The band gap is 1.71 eV for KEuGeS₄ and 1.7 eV for Sb₂S₃.